Measured properties

When TbFe0.75Mo0.25O3 (orthorhombic) is measured, the unit cell is a = 5.368 Å, b = 5.641 Å, c = 7.699 Å.
Researchers measured Th2Se3 (D5_8) and found that its unit cell is a = 11.57 Å, b = 4.27 Å, c = 11.34 Å.
Researchers measured HfS2 (P-3m1, CdI2 type) and found that its unit cell is a = 3.62 Å, c = 5.82 Å.
Researchers measured Fe2O3 (γ, tetragonal) and found that its unit cell is a = 8.338 Å, c = 25.01 Å.